As measured, Co3(AsO4)2(H2O)8 (erythrite) is found to have a monoclinic angle β of 105.1 °.